When GeS3 (amorphous) is measured, the optical gap is 2.7 eV. Researchers measured LaLuO3 (perovskite) and found that its optical gap is 5.6 eV. Researchers measured VO2 (semiconducting low-temperature phase, approximate, gradual absorption edge, optical absorption) and found that its optical gap is 0.6 eV. Researchers measured Mg2GeO4 (film, spinel, spectroscopic ellipsometry) and found that its optical gap is 5.1 eV. When TiO2 (film, indirect, sintered compact film about 40 nm on FTO, Tauc plot) is measured, the optical gap is 3.3 eV. Researchers measured CdS (P63mc, film, wurtzite, direct, nanocrystalline, chemical bath 2 h, annealed 300 C, Tauc plot) and found that its optical gap is 2.4 eV. Researchers measured In2O3 (film, undoped, direct transition, Tauc plot) and found that its optical gap is 4.1 eV. When ZnO (film, Al-doped, sputtered 15 min, Tauc plot) is measured, the optical gap is 3.3 eV. When Sb2S3 (Tauc plot) is measured, the optical gap is 1.8 eV. Researchers measured Bi24O31Br10 (powder, indirect-type Tauc plot, Br-deficient nanosheets about 130 nm thick, diffuse reflectance) and found that its optical gap is 2.4 eV. When SiO0.441 (amorphous, film, hydrogenated, boron-doped, O/Si ratio from XPS, Tauc plot) is measured, the optical gap is 2.1 eV. When Al2O3 (film, γ, transmittance cutoff, VUV transmittance, 298 K) is measured, the optical gap is 7.3 eV. When BaTiO3 (indirect extrapolation, E parallel to c, includes phonon energy, optical transmission, along c, 298 K) is measured, the optical gap is 3.1 eV. Researchers measured TiO2 (I41/amd, film, anatase, indirect Tauc plot, pulsed laser deposited, transmittance) and found that its optical gap is 3.3 eV. When P (black phosphorus, bulk, optical absorption) is measured, the optical gap is 0.3 eV. When Bi2S3 is measured, the optical gap is 1.3 eV. Researchers measured Sn0.8Mg0.2O2 (film, direct-gap plot, spin-coated on quartz, nominal Mg content, transmission Tauc plot) and found that its optical gap is 4.0 eV. Researchers measured AuTeI (approximate value, spectral reflectance) and found that its optical gap is 0.9 eV. When Hg0.835Cd0.165Te (n-type, effective donors 4e16 cm-3, Burstein-Moss shifted above fundamental gap, infrared transmission, 77 K) is measured, the optical gap is 0.1 eV. When ZnO (film, undoped, SILAR-grown) is measured, the optical gap is 3.2 eV. Researchers measured SiC (P63mc, 6H, 300 K) and found that its optical gap is 3.0 eV. When CdTe (film, cubic, GCT post-growth treated, 50 ppm I in bath, optical absorption, 298 K) is measured, the optical gap is 1.4 eV. When CuGaSe2 (film, direct) is measured, the optical gap is 1.7 eV. When Ga2O3 (film, β, ultrathin 2D film printed from liquid metal, Tauc plot) is measured, the optical gap is 4.8 eV.